Measured properties

| compound | Debye temperature [K], measured |
|---|---|
| Te (trigonal, measured at about half the Debye temperature) | 128 |
| Cs (low-temperature limit, calorimetric, 0 K) | 39 |
| Ag (from T^3 range at low temperature, calorimetric) | 225 |
| ThNi5 (polycrystal, Haucke compound, calorimetric) | 366 |
| H2O (hexagonal ice, from Hill average of single-crystal elastic constants, elastic, 257 K) | 295 |
| Mo (low-temperature limit, calorimetric) | 450 |
| Ba8Al16Ge30 (resistivity) | 380 |
| BP (adamantine) | 975 |